Experimental results

Ge (Li-drifted detector material) was studied experimentally, and its density equals 5.36 g/cm³.
NdPb2BiS5 (calculated from lattice parameters) was studied experimentally, and its density equals 6.57 g/cm³.